Consider Li4MgGe2S7, which has a band gap of around 4.12 eV.

Another example is LiBi4Nb3O14, with a band gap of 3.0 eV.

For Li2O, the band gap is 8.0 eV.

Li2Ga2GeS6 (E_g = 3.51 eV) is a wide-gap material.